Reported measurements

compound	density (experimental) [g/cm³]
CaSn(BO3)2 (nordenskioeldine)	4.2
Cu (hammered)	8.958
KAlSi3O8 (K-feldspar, specific gravity)	2.6
Tl2Mn2(SO4)3 (P213, langbeinite)	5.015
Ni (99.0% min purity)	8.8
LiFePO4 (Pnma, olivine, theoretical (crystallographic) density)	3.6
Na3NbO4 (cubic)	3.83
Sr3B2N4 (α, cubic, calculated from X-ray cell)	3.8